[measured] B (heat of sublimation; value disputed, 298 K): cohesive energy = 134 kcal/mol
[measured] BaI2 (Pnma, PbCl2 type): cohesive energy = 237 kcal/mol
[measured] Pb (Fm-3m, A1, heat of sublimation at 298 K, 298 K): cohesive energy = 47 kcal/mol
[measured] Si (atomization enthalpy at 298 K, 298 K): cohesive energy = 109 kcal/mol
[measured] Y (atomization enthalpy at 298 K, 298 K): cohesive energy = 102 kcal/mol
[measured] Pt (Fm-3m, fcc, heat of sublimation): cohesive energy = 135 kcal/mol
[measured] Rb (heat of formation of gaseous atoms): cohesive energy = 20 kcal/mol
[measured] Cs (heat of sublimation): cohesive energy = 19 kcal/mol